Laboratory data

composition	unit cell (measured)
Cr1.83Fe0.17Al (298 K)	a = 2.98 Å, c = 8.676 Å
SiO2 (orthorhombic)	a = 9.88 Å, b = 17.1 Å, c = 16.3 Å